Experimental results

## Zr0.9726Sn0.0274 (for Zr, 1013 to 1100 K)
Experimental results
activation energy of diffusion: 64 kcal/mol

## Fe (Im-3m, α (bcc), 2.0 wt% V, for V, 1273 to 1723 K)
Experimental results
activation energy of diffusion: 58 kcal/mol

## Cr0.026Zr0.974 (polycrystal, β, 1.5 wt% Cr, for Cr, 1233 to 1373 K)
Experimental results
activation energy of diffusion: 46 kcal/mol

## Co (paramagnetic, Curie point to 1300 C, for Zn)
Experimental results
activation energy of diffusion: 61 kcal/mol

## Nb (polycrystal, for C, 1373 to 1673 K)
Experimental results
activation energy of diffusion: 35 kcal/mol

## Ca0.16Zr0.84O1.84 (16 mol% CaO, for Ca)
Experimental results
activation energy of diffusion: 109 kcal/mol

## Ti (Im-3m, β, for Sn, 1173 to 1523 K)
Experimental results
activation energy of diffusion: 32 kcal/mol

## Fe0.51Ni0.49 (for Fe, 1223 to 1473 K)
Experimental results
activation energy of diffusion: 63 kcal/mol